Reported measurements

formula & method & heat capacity [cal/(mol K)] \\
\hline
Na2SO4 (298 K) & experiment & 30.5 \\
Tb2O3 (298 K) & experiment & 27.7 \\
HgTe (298 K) & experiment & 13.097 \\
Co2SiO4 (298 K) & experiment & 32.014 \\
Tb (P63/mmc, hcp) & experiment & 6.81 \\
CaSO4(H2O)0.5 (β (micro), 298 K) & experiment & 29.69 \\
P (α, white, 298 K) & experiment & 5.7 \\
Ag (fcc) & experiment & 6.095 \\
SrWO4 (298 K) & experiment & 31.413 \\
FeSi2 (β, 298 K) & experiment & 15.79 \\
NaAlSi3O8 (low albite, 300 K) & experiment & 49.2 \\
ZrO2 (monoclinic, 298 K) & experiment & 13.43 \\
MoC (298 K) & experiment & 8.99 \\
KHF2 (298 K) & experiment & 18.39 \\
Tl (Solid I, 298 K) & experiment & 6.29 \\
Cr (electrolytic, degassed in vacuum at 1100 C, 291.1 K) & experiment & 5.542 \\
MnO2 (298 K) & experiment & 13.67 \\
BeSO4(H2O)4 (tetragonal, 298 K) & experiment & 51.77 \\
PbCrO4 (292 to 323 K) & experiment & 29.1 \\
ZrBr2 (298 K) & experiment & 20.516 \\
NaI (298 K) & experiment & 12.48 \\
B2O3 (298 K) & experiment & 15 \\
KClO3 & experiment & 24.8 \\
IrBr3 (298 K) & experiment & 25.169 \\
CaMg(CO3)2 (dolomite, 298 K) & experiment & 37.262 \\
Fe2(SO4)3 (mean over range, 273 to 373 K) & experiment & 66.2 \\
Ru (close-packed hexagonal) & experiment & 5.8 \\
P (298 K) & experiment & 5.1 \\
NbC0.702 (298.15 K) & experiment & 7.97 \\
Mg2SiO4 (α, 298 K) & experiment & 28.18 \\
Se (hexagonal (gray)) & experiment & 6.075 \\
Sb2S3 (298 K) & experiment & 28.62 \\